By experiment, one obtains for TbVO4 (zircon type (orthorhombic below Jahn-Teller transition)) a Néel temperature of 0.6 K.
Measurements on UAuCu4 (polycrystal, approximate) yield a Néel temperature of 30 K.